Reported measurements

composition & method & heat capacity [cal/(mol K)] \\
\hline
Pd (constant pressure, 293 K) & experiment & 6.1 \\
GaTe (298 K) & experiment & 11.816 \\
Sc & experiment & 6.09 \\
Na2TiO3 (SOL-A, 298 K) & experiment & 31.36 \\
Cr5Si3 (298 K) & experiment & 44.108 \\
Mn7C3 (293 K) & experiment & 59.65 \\
AgI (301.37 K) & experiment & 13.64 \\
BN (298.15 K) & experiment & 4.783 \\
Y2(SO4)3 (mean over the range, 273 to 373 K) & experiment & 61.5 \\
Ba2Si3O8 (298 K) & experiment & 53.68 \\
InSb (298 K) & experiment & 12.3 \\
GeO2 (298 K) & experiment & 12.45 \\
Si (crystalline, 294 K) & experiment & 4.7 \\
CrCl3 (286 to 319 K) & experiment & 23 \\
Hf (alpha, 298 K) & experiment & 6.15 \\
Cu & experiment & 5.82 \\